Values from experiment

As measured, P2O5 (298 K) is found to have a heat capacity of 101.04 J/(mol K). BaSO4 (298 K) was studied experimentally, and its heat capacity equals 101.8 J/(mol K). TaC (298 K) was studied experimentally, and its heat capacity equals 36.76 J/(mol K). As measured, Zn3(PO4)2 (298 K) is found to have a heat capacity of 234.1 J/(mol K). FeS2 (pyrite, 298 K) was studied experimentally, and its heat capacity equals 61.9 J/(mol K). Tb (298 K) was studied experimentally, and its heat capacity equals 27.5 J/(mol K). TiO2 was studied experimentally, and its heat capacity equals 55.27 J/(mol K). U (293 K) was studied experimentally, and its heat capacity equals 27.67 J/(mol K).